Experimental results

- Si0.38Ge0.62 (film, 1.1e+20 carriers per cm³, polycrystalline CVD film, boron-doped p-type, annealed at 450 C, Hall, 298 K): hole mobility (measured) 13.45 cm²/(V s)
- ZnO (film, 5e+19 carriers per cm³, Ga-N co-doped p-type, pulsed laser deposition): hole mobility (measured) 0.07 cm²/(V s)
- GaSb (amorphous, film, 250 K): hole mobility (measured) 0.5 cm²/(V s)
- ZnO (film, 1.3e+17 carriers per cm³, p-type, Sb-doped, 0.2 um MBE epitaxial layer on Si, 298 K): hole mobility (measured) 8 cm²/(V s)